Reported measurements

- GaAs ((110) face, 1e+19 carriers per cm³, p-type, Zn-doped, at cleaved surface, scanning tunnelling spectroscopy, 298 K): band gap (lab-measured) 1.4 eV
- Pb2NbO2(SeO3)2Cl (monoclinic): band gap (lab-measured) 3.67 eV